Experimental results

Fe2O3 (98% dense, for Fe, 1213 to 1543 K) by measurement -> activation energy of diffusion 469 kJ/mol
YBa2Cu3O7 (lattice diffusion, for Y) by measurement -> activation energy of diffusion 1000 kJ/mol
NaBr (for Na, 770 to 950 K) by measurement -> activation energy of diffusion 147 kJ/mol
TiAl (P4/mmm, L1_0, for Nb) by measurement -> activation energy of diffusion 324 kJ/mol
Ti (Im-3m, β (bcc), for C) by measurement -> activation energy of diffusion 94.6 kJ/mol
MoSi2 (I4/mmm, C11b, for Mo, along c) by measurement -> activation energy of diffusion 586 kJ/mol
Zr (P63/mmc, alpha, for O) by measurement -> activation energy of diffusion 204.4 kJ/mol
Si (polycrystal, substitutional dopant, for In) by measurement -> activation energy of diffusion 373.5 kJ/mol